Reported measurements

Researchers measured (Co0.855Nb0.145)95B5 (amorphous) and found that its Vickers hardness is 800 kgf/mm².

When Fe2O3 (R-3c, corundum) is measured, the Vickers hardness is 1009 kgf/mm².

When Cr (polycrystal, 99.96% pure, extruded, annealed at 1100 C) is measured, the Vickers hardness is 110 kgf/mm².

When Mg is measured, the Vickers hardness is 38 kgf/mm².

When Zr0.92Dy0.08O1.96 (polycrystal, tetragonal, arc-melted, 50 g load, nominal composition) is measured, the Vickers hardness is 1700 kgf/mm².

When Ag0.990Cd0.010 is measured, the Vickers hardness is 35 kgf/mm².

When Pd (commercial purity, annealed at 1100 C) is measured, the Vickers hardness is 44 kgf/mm².

Researchers measured Bi2Te3 (tellurbismuth, natural mineral, mean) and found that its Vickers hardness is 21 kgf/mm².

Researchers measured V (polycrystal, electron-beam cast, electrorefined, 10 ppm C) and found that its Vickers hardness is 49.4 kgf/mm².

When HfC (film, 50 g load, C/Hf ratio 0.9-1.0) is measured, the Vickers hardness is 1730 kgf/mm².

Researchers measured B4C (ceramic, hot pressed, 1 kg load) and found that its Vickers hardness is 3412 kgf/mm².

When TiC is measured, the Vickers hardness is 3100 kgf/mm².

Researchers measured As2S3 (orpiment) and found that its Vickers hardness is 38 kgf/mm².

Researchers measured NbC (cubic, 298 K) and found that its Vickers hardness is 2400 kgf/mm².

When Cr7C3 (298 K) is measured, the Vickers hardness is 1450 kgf/mm².

When HfC (HV 0.05 microhardness) is measured, the Vickers hardness is 2600 kgf/mm².

Researchers measured Al25C60 (amorphous, film, 10 gf load, Al-doped C60 film, composition from flux ratio) and found that its Vickers hardness is 245 kgf/mm².

When Mg (polycrystal, microhardness, microwave sintered, extruded 25:1 at 350 C) is measured, the Vickers hardness is 37 kgf/mm².

Researchers measured Cu5FeS4 (bornite) and found that its Vickers hardness is 103 kgf/mm².

When B (R-3m, β-rhombohedral, 100 g load, 298 K) is measured, the Vickers hardness is 2800 kgf/mm².

When NbB2 is measured, the Vickers hardness is 2600 kgf/mm².

Researchers measured TaC (microhardness, 50 g load) and found that its Vickers hardness is 1800 kgf/mm².

When Au (polycrystal, high purity) is measured, the Vickers hardness is 22 kgf/mm².

Researchers measured RbH2AsO4 (I-42d, KDP structure, along c) and found that its Vickers hardness is 93 kgf/mm².